Reported measurements

Q: What cohesive energy has been measured for AlN (four-coordinate structure)?
A: 267 kcal/mol.

Q: What cohesive energy has been measured for Sc (heat of sublimation)?
A: 88 kcal/mol.

Q: What cohesive energy has been measured for In (tetragonal, enthalpy of atomization, 298 K)?
A: 58 kcal/mol.

Q: What cohesive energy has been measured for CsH (298 K)?
A: 82.7 kcal/mol.

Task: give the experimental result for Be (enthalpy of formation of gaseous atoms, 298 K).
Answer: cohesive energy 78.3 kcal/mol

Task: give the experimental result for Sn (enthalpy of atomization at 298.15 K, 298 K).
Answer: cohesive energy 72 kcal/mol

Task: give the experimental result for Li (sublimation enthalpy at 298 K, 298 K).
Answer: cohesive energy 38.44 kcal/mol

Task: give the experimental result for BaO (atomization energy per formula unit).
Answer: cohesive energy 235 kcal/mol

Q: What cohesive energy has been measured for P?
A: 75 kcal/mol.

Task: give the experimental result for Al2O3 (0 K).
Answer: cohesive energy 728.32 kcal/mol

Q: What cohesive energy has been measured for Ag (sublimation enthalpy at 298 K, 298 K)?
A: 68.4 kcal/mol.

Task: give the experimental result for Rb (enthalpy of atomization at 300 K, 300 K).
Answer: cohesive energy 20 kcal/mol

Task: give the experimental result for Ar (solid, to monatomic vapour at the melting point).
Answer: cohesive energy 1.77 kcal/mol

Task: give the experimental result for Pr (heat of sublimation at 298 K, 298 K).
Answer: cohesive energy 85.286 kcal/mol

Task: give the experimental result for B (enthalpy of atomization at 298 K, 298 K).
Answer: cohesive energy 136.5 kcal/mol

Q: What cohesive energy has been measured for LiI (six-coordinate structure)?
A: 128 kcal/mol.

Task: give the experimental result for Cu (heat of atomization, 300 K).
Answer: cohesive energy 81.1 kcal/mol

Task: give the experimental result for LiI (298 K).
Answer: cohesive energy 129.7 kcal/mol

Task: give the experimental result for BaBr2 (298 K).
Answer: cohesive energy 283.2 kcal/mol

Q: What cohesive energy has been measured for Zr?
A: 144.2 kcal/mol.

Q: What cohesive energy has been measured for Rb?
A: 20.5 kcal/mol.

Task: give the experimental result for CsI (eight-coordinate structure).
Answer: cohesive energy 127 kcal/mol

Task: give the experimental result for Zr (heat of formation of gaseous atoms).
Answer: cohesive energy 145 kcal/mol

Q: What cohesive energy has been measured for Li (sublimation energy, 0 K)?
A: 37.1 kcal/mol.